Experiment gives ThCl4 (orthorhombic, 298 K) a formation enthalpy of -1186.6 kJ/mol.
Experiment gives NaOH(H2O) (298 K) a formation enthalpy of -732.7 kJ/mol.